Researchers measured ZnCl2 (2p3/2, for Zn) and found that its core-level binding energy is 1023 eV.